composition & method & static permittivity \\
\hline
BaO (at 600 MHz, 248 to 333 K) & experiment & 34 \\